Measured properties

By experiment, one obtains for Ag2S a melting point of 850 °C.
Measurements on TlSr2I5 (doped with 1% Eu) yield a melting point of 485 °C.
By experiment, one obtains for P2O5 (stable form) a melting point of 569 °C.
Measurements on COS yield a melting point of -138.9 °C.
Measurements on Na2UCl6 yield a melting point of 445.5 °C.
Measurements on SbF5 yield a melting point of 8 °C.
Measurements on Ca6Zn3Al4O15 yield a melting point of 1260 °C.
By experiment, one obtains for Al2O3 a melting point of 2034 °C.
By experiment, one obtains for Pt a melting point of 1755 °C.
Measurements on Cu5Sb2 yield a melting point of 682 °C.
Measurements on CuGaS2 (I-42d, chalcopyrite) yield a melting point of 1200 °C.
Measurements on Pt0.747Ir0.253 (composition converted from wt%) yield a melting point of 1845 °C.
Measurements on Cd(NO3)2(H2O)4 (congruent, hydrate in water system) yield a melting point of 59.5 °C.
Measurements on TaC yield a melting point of 3740 °C.
By experiment, one obtains for VC0.87 (Fm-3m, B1) a melting point of 2648 °C.
Measurements on MgFe2O4 (magnesioferrite, approximate value, natural mineral) yield a melting point of 1780 °C.
Measurements on SnCl2(H2O)2 (monoclinic) yield a melting point of 37.7 °C.
By experiment, one obtains for Na2Se (approximate) a melting point of 875 °C.
Measurements on PH3 yield a melting point of -132.5 °C.
Measurements on PbCl2 yield a melting point of 493 °C.
Measurements on WO2 (MoO2 type, disproportionates) yield a melting point of 1580 °C.
Measurements on Er2Si2O7 yield a melting point of 1799 °C.
Measurements on Si(CNS)4 yield a melting point of 143.8 °C.
By experiment, one obtains for Ni0.939Si0.061 a melting point of 1399 °C.
Measurements on SrTiO3 (perovskite) yield a melting point of 2080 °C.
By experiment, one obtains for LiNH2 a melting point of 374 °C.
By experiment, one obtains for HfC a melting point of 3830 °C.
By experiment, one obtains for NaTl (congruent) a melting point of 305 °C.
By experiment, one obtains for NbBe12 (incongruent) a melting point of 1672 °C.
By experiment, one obtains for ICl (β) a melting point of 13.8 °C.
By experiment, one obtains for Na4Zr2(SiO4)3 a melting point of 1540 °C.
Measurements on Al2S3 yield a melting point of 1127 °C.